## Cu (RRR 100, 293 K)
Lab-measured results
thermal conductivity: 398 W/(m K)

## ZnO (ceramic, rough guide value, 473 K)
Lab-measured results
thermal conductivity: 17 W/(m K)

## Hg (polycrystal, rhombohedral, 100 K)
Lab-measured results
thermal conductivity: 32 W/(m K)

## Sr (298 K)
Lab-measured results
thermal conductivity: 35 W/(m K)

## K
Lab-measured results
thermal conductivity: 104 W/(m K)

## MoS2 (film, five-layer, CVD grown, supported on substrate)
Lab-measured results
thermal conductivity: 28 W/(m K)

## SiO2 (amorphous, film, CMOS field oxide film, 300 K)
Lab-measured results
thermal conductivity: 1.1 W/(m K)

## NH4H2PO4 (along c, 298 K)
Lab-measured results
thermal conductivity: 0.7 W/(m K)

## Tb3Ga5O12 (ceramic, garnet, approximate value)
Lab-measured results
thermal conductivity: 4.9 W/(m K)